Reported measurements

AgGaS2 (d36, for mid-IR use) | measured | second-harmonic coefficient 12 pm/V